In the laboratory, Cu(NO3)2(H2O)6 (incongruent) shows a melting point of 24 °C. In the laboratory, SiO2 (α-tridymite) shows a melting point of 1680 °C. According to lab measurements, NbO2 (tetragonal, TiO2 type) has a melting point of 1920 °C. In the laboratory, Nb shows a melting point of 2480 °C. In the laboratory, ZrC (Fm-3m, NaCl type) shows a melting point of 3430 °C. In the laboratory, Mo8Ga40Sn (R-3, rhombohedral, V8Ga41 type, approximate; monoclinic phase found after cooling) shows a melting point of 833 °C. According to lab measurements, Dy(BrO3)3(H2O)9 (hexagonal) has a melting point of 78 °C. According to lab measurements, Cl2 (solid) has a melting point of -101 °C. In the laboratory, Sc (hexagonal) shows a melting point of 1540 °C. In the laboratory, SnI4 shows a melting point of 144 °C. According to lab measurements, KTb(SO4)2 (incongruent) has a melting point of 884 °C. According to lab measurements, La2S3 has a melting point of 1950 °C. In the laboratory, Na3EuCl6 (incongruent) shows a melting point of 489 °C. In the laboratory, H2SO4(SO3)3 shows a melting point of 0.7 °C. In the laboratory, SnBi2Te4 (trigonal, incongruent) shows a melting point of 596 °C. According to lab measurements, SiC has a melting point of 2830 °C. In the laboratory, Ti shows a melting point of 1670 °C. In the laboratory, Fe48S52 (pyrrhotite, complete melting, 52 at% S) shows a melting point of 1190 °C. According to lab measurements, CeO2 has a melting point of 2600 °C. In the laboratory, Mg (fiber) shows a melting point of 648 °C. In the laboratory, YFeO3 (congruent, approximate value) shows a melting point of 1700 °C. According to lab measurements, Cu (Fm-3m, fcc) has a melting point of 1080 °C. According to lab measurements, Mg2Si (cubic, congruent) has a melting point of 1080 °C. In the laboratory, ZrC (cubic) shows a melting point of 3530 °C.